| composition | Poisson's ratio, experimental |
|---|---|
| Ni (Fm-3m) | 0.296 |
| Si3N4 (ceramic, sintered reaction-bonded, average of commercial grades) | 0.28 |
| Cr2AlC (211 MAX phase) | 0.18 |
| SrF2 (polycrystal, cubic, polycrystal average from single-crystal data, 293 K) | 0.29 |
| Cu0.71Zn0.29 (70/30 brass, 293 K) | 0.331 |
| LaB6 (equals c12/(c11+c12), not polycrystal average, along [100], 200 K) | 0.036 |
| Al2O3 (ceramic, typical value, without microcracks) | 0.25 |
| Nb (isotropic aggregate, 293 K) | 0.397 |